| compound | core-level binding energy [eV], measured |
|---|---|
| SnO2 (Sn 3d5/2, for Sn) | 486.7 |
| Xe (solid, N5 (4d5/2), frozen solid, for Xe) | 61.6 |
| VH1.0 (3p, for V) | 37.1 |
| EuF3 (3d5/2, relative to vacuum level, for Eu) | 1143.8 |